Laboratory data

composition & method & microindentation hardness [GPa] \\
\hline
TaC (face-centred cubic) & experiment & 18 \\
GaSb (F-43m, sphalerite) & experiment & 4.48 \\
TiC0.96 (Fm-3m, NaCl type, high-carbon end of homogeneity range) & experiment & 31.7 \\
GaP (300 K) & experiment & 9.2 \\